formula & method & unit cell \\
\hline
GaPO4 (α-quartz homeotype, 298 K) & experiment & a = 4.901 Å, c = 11.048 Å \\